compound	effective paramagnetic moment (lab-measured) [μB]
NpRu2 (Fd-3m, cubic Laves phase (MgCu2 type), approximate, for Np)	2.8